{"formula": "Cu (rounded engineering mean value, 293 K)", "source": "measured", "heat capacity [J/(mol K)]": 25}
{"formula": "TiCl3 (298 K)", "source": "measured", "heat capacity [J/(mol K)]": 97}
{"formula": "MgO (mean over the range, 303 to 311 K)", "source": "measured", "heat capacity [J/(mol K)]": 39}
{"formula": "SiC (298 K)", "source": "measured", "heat capacity [J/(mol K)]": 28}
{"formula": "As2S3 (amorphous, 298 K)", "source": "measured", "heat capacity [J/(mol K)]": 112}
{"formula": "Fe2O3 (hematite, 298.15 K)", "source": "measured", "heat capacity [J/(mol K)]": 104}
{"formula": "Si (Fd-3m, diamond)", "source": "measured", "heat capacity [J/(mol K)]": 20}
{"formula": "C (Fd-3m, diamond, natural diamond, 300 K)", "source": "measured", "heat capacity [J/(mol K)]": 6.2}
{"formula": "Fe2O3 (297 K)", "source": "measured", "heat capacity [J/(mol K)]": 107}
{"formula": "P (red, mean over 0-100 C, 273 to 373 K)", "source": "measured", "heat capacity [J/(mol K)]": 22}
{"formula": "Co (mean over 0 to 100 C, 273 to 373 K)", "source": "measured", "heat capacity [J/(mol K)]": 25}
{"formula": "Na2O (298 K)", "source": "measured", "heat capacity [J/(mol K)]": 70}
{"formula": "Na2O (298 K)", "source": "measured", "heat capacity [J/(mol K)]": 69}
{"formula": "PbSO4 (Pnma, anglesite, mean over range, 292 to 322 K)", "source": "measured", "heat capacity [J/(mol K)]": 105}
{"formula": "W (mean over range, 273 to 373 K)", "source": "measured", "heat capacity [J/(mol K)]": 25}
{"formula": "MgCO3 (298 K)", "source": "measured", "heat capacity [J/(mol K)]": 76}